Measured properties

Cu0.893Ge0.107 (α(Cu) solid solution, liquidus temperature) by measurement -> melting point 1252 K
N2H5NO3 (monoclinic) by measurement -> melting point 343.15 K
Rh2P by measurement -> melting point 1773 K
NaAlSiO4 (nepheline) by measurement -> melting point 1750 K
SrWO4 by measurement -> melting point 1843 K
CsNbCl6 by measurement -> melting point 801 K
SiO2 (tridymite S, metastable melting) by measurement -> melting point 1933 K
P4N4Cl8 (cyclic tetramer) by measurement -> melting point 395.8 K